Measured properties

In the laboratory, BaSO4 (barite, specific gravity of pigment) shows a density of 4.45 g/cm³.

According to lab measurements, Tl4S3 (P21/c, monoclinic) has a density of 7.8 g/cm³.

According to lab measurements, Bi (R-3m, arsenic structure, 299 K) has a density of 9.8071 g/cm³.

In the laboratory, Ca(B(OH)4)2(H2O)2 (P2/c, hexahydroborite, calculated from X-ray cell) shows a density of 1.88 g/cm³.

In the laboratory, P4O10 (H (hexagonal)) shows a density of 2.3 g/cm³.

In the laboratory, InN (298 K) shows a density of 6.8 g/cm³.

According to lab measurements, Yb2(SO4)3(H2O)8 has a density of 3.286 g/cm³.

In the laboratory, TiO2 (powder, rutile, pigment, specific gravity) shows a density of 4.2 g/cm³.

In the laboratory, LiH shows a density of 0.764 g/cm³.

According to lab measurements, Cd (hexagonal, highest value reported, 290 K) has a density of 8.656 g/cm³.

In the laboratory, Y3Al5O12 (Ia-3d, garnet, Ti-doped) shows a density of 4.56 g/cm³.

According to lab measurements, SrCrO4 (monoclinic) has a density of 3.84 g/cm³.